{"formula": "NaAsS2 (P21/c, monoclinic, directly measured density)", "source": "experimental", "density [g/cm³]": 2.9}
{"formula": "PuO2 (100% theoretical density)", "source": "experimental", "density [g/cm³]": 11}
{"formula": "CeB6 (Pm-3m, CaB6 type, slightly off-stoichiometric, mean Ce0.99B6 or CeB5.84)", "source": "experimental", "density [g/cm³]": 4.8}
{"formula": "BaTiSi3O9 (benitoite, 298 K)", "source": "experimental", "density [g/cm³]": 3.6}
{"formula": "NaAlSiO4 (nepheline)", "source": "experimental", "density [g/cm³]": 2.6}
{"formula": "ScMnSi (P-62m, Fe2P type, X-ray density)", "source": "experimental", "density [g/cm³]": 4.4}
{"formula": "BaTi4O9 (orthorhombic, calculated from X-ray cell)", "source": "experimental", "density [g/cm³]": 4.5}
{"formula": "Ca2SiO4 (Pna21, powder, α'L, 1333 K)", "source": "experimental", "density [g/cm³]": 3.1}
{"formula": "CrSi2 (P6222, C40)", "source": "experimental", "density [g/cm³]": 5}
{"formula": "NaAl3Si3O10(OH)2 (paragonite, 298 K)", "source": "experimental", "density [g/cm³]": 2.9}
{"formula": "Bi4Te2S (R-3m, joseite B, natural mineral)", "source": "experimental", "density [g/cm³]": 8.3}
{"formula": "Lu2SiO5 (Ce,Ca-doped scintillator)", "source": "experimental", "density [g/cm³]": 7.4}
{"formula": "Li2Fe2(MoO4)3 (Pnma, X-ray density)", "source": "experimental", "density [g/cm³]": 4.2}
{"formula": "TlNO3 (orthorhombic)", "source": "experimental", "density [g/cm³]": 5.6}
{"formula": "Cu2SnS3 (P1, mohite, calculated from cell)", "source": "experimental", "density [g/cm³]": 4.8}
{"formula": "Cr (initial density of shock-wave samples)", "source": "experimental", "density [g/cm³]": 7.1}
{"formula": "H2O (amorphous, low density amorphous ice, at atmospheric pressure, formed by heating high density form to 117 K)", "source": "experimental", "density [g/cm³]": 0.94}
{"formula": "Sn (β (white tin, tetragonal))", "source": "experimental", "density [g/cm³]": 7.3}
{"formula": "NH4Cl (solid, cubic, 298 K)", "source": "experimental", "density [g/cm³]": 1.5}
{"formula": "MnB2 (hexagonal, 298 K)", "source": "experimental", "density [g/cm³]": 5.3}
{"formula": "Mo2B", "source": "experimental", "density [g/cm³]": 9.1}
{"formula": "(NH4)2PtCl4 (P4/mmm, tetragonal)", "source": "experimental", "density [g/cm³]": 2.9}
{"formula": "Tm4S3(Si2O7) (calculated from X-ray cell)", "source": "experimental", "density [g/cm³]": 6.9}
{"formula": "Mg(UO2)2Si2O7(H2O)6 (C2/m, sklodowskite)", "source": "experimental", "density [g/cm³]": 3.6}
{"formula": "Nd2O3 (Ia-3, bixbyite)", "source": "experimental", "density [g/cm³]": 6.6}
{"formula": "Cu9Ag5HgS8 (balkanite, calculated from cell)", "source": "experimental", "density [g/cm³]": 6.6}
{"formula": "CaCO3 (given as specific gravity, 293 K)", "source": "experimental", "density [g/cm³]": 2.7}
{"formula": "SiO2 (amorphous, film, CVD from SiCl2H2+N2O at 900 C, contains Cl)", "source": "experimental", "density [g/cm³]": 2.2}
{"formula": "Ra (Im-3m, bcc, 293.15 K)", "source": "experimental", "density [g/cm³]": 5.5}
{"formula": "ZrO2 (baddeleyite, monoclinic)", "source": "experimental", "density [g/cm³]": 5.8}
{"formula": "NH4Tb(SO4)2(H2O)4 (298 K)", "source": "experimental", "density [g/cm³]": 2.8}
{"formula": "MgSO4(H2O)7 (epsomite)", "source": "experimental", "density [g/cm³]": 1.7}